NH4HSO4 by measurement -> spontaneous polarisation 0.8 μC/cm²
NaNO2 (Imm2, maximum spontaneous polarisation) by measurement -> spontaneous polarisation 11.5 μC/cm²
Pb5Ge3O11 (323 K) by measurement -> spontaneous polarisation 4.5 μC/cm²
Bi0.98Sr0.02Fe0.98Mn0.02O3 (R3c, film, rhombohedrally distorted perovskite, saturation value Ps, polycrystalline film annealed at 500 C) by measurement -> spontaneous polarisation 95.92 μC/cm²